[experimental] Si (p-type, typical value, with Au): Schottky barrier for holes = 0.34 eV